Reported measurements

| formula | breakdown field [MV/cm], experimental |
|---|---|
| Nb2O5 (film) | 1 |
| (Pb0.97La0.02)(Zr0.98Ti0.02)O3 (film, 3.3 um thick, sol-gel on LNO/Si) | 2.8 |
| BaTiO3 (amorphous, film) | 2.7 |
| TiO2 (film, film with permittivity 95) | 2 |